Experimental results

composition, source, density [g/cm³]
"YCo5 (P6/mmm, CaCu5 type)", lab-measured, 7.6
Mn2V2O7 (thortveitite type), lab-measured, 3.8
NiSbS (ullmannite), lab-measured, 6.6
"Mg (polycrystal, extruded powder compact, 0.08% porosity)", lab-measured, 1.7
"NbCl5 (C2/m, monoclinic, calculated from X-ray cell)", lab-measured, 2.8
"Pr (Fm-3m, β (fcc))", lab-measured, 6.8
W0.95Re0.05 (5 wt% Re alloy), lab-measured, 19
"Al2Si2O5(OH)4 (kaolinite, printed as specific gravity)", lab-measured, 2.6